Laboratory data

According to lab measurements, Np2S3 (Sb2S3 type) has a unit cell of a = 10.3 Å, b = 10.6 Å, c = 3.85 Å.